Cu₄Al₃ is a metallic conductor, and has no band gap.

For Nb₃Al₂N, the band gap is zero.

Silver aluminium diselenide (AgAlSe₂) is a semiconductor with a band gap of about 2.55 eV.

The accepted value for the band gap of Al0.44In0.56P is 2.33 eV.

Consider Sr₃AlSb₃, which has a band gap of 0.7 eV.

The band gap of MgAlB₄ is 0 eV, as it is metallic.